Values from experiment

Task: give the experimental result for SiO2 (α-cristobalite, 298 K).
Answer: formation enthalpy -906.9 kJ/mol